- (Fe0.36Mg0.61Ca0.02)3Al2Si3O12 (Ia-3d, garnet): elastic constant C12 (experimental) 106 GPa
- Ag2Al (P63/mmc, hcp, adiabatic, 298 K): elastic constant C12 (experimental) 85 GPa
- CsBr (cubic, 298 K): elastic constant C12 (experimental) 8.4 GPa
- ZnS (P63mc, α (B4), 298 K): elastic constant C12 (experimental) 58 GPa
- NaCl (293 K): elastic constant C12 (experimental) 12 GPa
- KH2PO4 (tetragonal, 298 K): elastic constant C12 (experimental) -6.3 GPa
- InN (298 K): elastic constant C12 (experimental) 104 GPa
- MgGa2O4 (spinel, 295 K): elastic constant C12 (experimental) 148 GPa
- Li (Im-3m, A2, adiabatic, 298 K): elastic constant C12 (experimental) 11 GPa
- LiF (295 K): elastic constant C12 (experimental) 48 GPa
- KCl (isothermal, 298 K): elastic constant C12 (experimental) 6 GPa
- NaCl: elastic constant C12 (experimental) 13 GPa
- Ir (Fm-3m, fcc, adiabatic, 298 K): elastic constant C12 (experimental) 260 GPa
- KCl (adiabatic): elastic constant C12 (experimental) 7 GPa
- K (78 K): elastic constant C12 (experimental) 3.4 GPa
- Ge (adiabatic, 298 K): elastic constant C12 (experimental) 48 GPa